- Bi2Sr2CaCu2O8 (film, Bi-2212, zero resistance): superconducting temperature (experimental) 72 K
- Bi2Pb0.3Sr2Ca2Cu2.8Co0.2O10.2434 (ceramic, Bi-2223, nominal composition, sample also contains Bi-2212): superconducting temperature (experimental) 113 K
- Mo3Al2C (P4132, filled β-Mn type): superconducting temperature (experimental) 9.1 K
- Al: superconducting temperature (experimental) 1.2 K
- In (zero magnetic field): superconducting temperature (experimental) 3.4 K
- Hg (body-centred tetragonal (α in source)): superconducting temperature (experimental) 4 K
- Tl2Ba2CaCu2O8 (Tl-2212): superconducting temperature (experimental) 108 K
- La1.96Sr0.04CuO4 (orthorhombic, excess oxygen, hole concentration 0.12, prepared in 1 bar O2): superconducting temperature (experimental) 27 K
- EuBa2Cu3O7 (orthorhombic 1-2-3, zero resistance): superconducting temperature (experimental) 94 K
- YBa2Cu3O7 (film, zero resistance, as-deposited film on MgO): superconducting temperature (experimental) 86 K
- HfN: superconducting temperature (experimental) 8.8 K
- NbN (maximum reported value): superconducting temperature (experimental) 16 K
- Bi2Sr1.5Ca1.5Cu2O8.19 (orthorhombic): superconducting temperature (experimental) 83 K
- NbSe2 (P63/mmc, 2H, onset): superconducting temperature (experimental) 7.2 K
- ErBa2Cu3O7 (orthorhombic, oxygen content 7-x): superconducting temperature (experimental) 91 K
- Bi2Sr1.4La0.6CuO6 (underdoped, p about 0.131): superconducting temperature (experimental) 22 K
- ZrP1.25Se0.75 (P4/nmm, polycrystal, PbFCl type): superconducting temperature (experimental) 5.8 K
- Bi4Sr3Ca2.9Tm0.1Cu4O16 (ceramic, Bi 2212, nominal composition): superconducting temperature (experimental) 83 K
- Y0.6Ca0.4Ba1.6Sr0.4Cu3O6.05 (polycrystal, tetragonal RE-123 structure, onset of diamagnetic shielding): superconducting temperature (experimental) 49 K
- HgBa2Ca3Cu4O10 (Hg-1234): superconducting temperature (experimental) 126 K
- Nb3Rh0.9Au0.1 (Pm-3n, Cr3Si type): superconducting temperature (experimental) 2.7 K
- Tl0.5Pb0.5Sr2CuO5 (nominal oxygen content): superconducting temperature (experimental) 20 K
- Sc5Co4Si10 (P4/mbm, Sc5Co4Si10 type): superconducting temperature (experimental) 5 K
- Ti0.65Nb0.35 (approximate composition, about 35 at.% Nb): superconducting temperature (experimental) 7.9 K
- Nb3Ga: superconducting temperature (experimental) 21 K
- Nb2.5SnTa0.5 (Pm-3n, A15): superconducting temperature (experimental) 18 K
- Mo0.95Rh0.05 (bcc): superconducting temperature (experimental) 2.3 K
- Tl2Ba2CaCu2O8 (film, 2212, laser ablated precursor, on CaNdAlO4): superconducting temperature (experimental) 101 K
- Zr3RhH5.5 (amorphous, made by hydriding crystalline Zr3Rh): superconducting temperature (experimental) 1 K
- Ti0.66Zr0.34 (P63/mmc, A3): superconducting temperature (experimental) 1.4 K
- Nb3Al: superconducting temperature (experimental) 20 K
- Nb3Ge (Pm-3n, film, A15, before ion irradiation): superconducting temperature (experimental) 21 K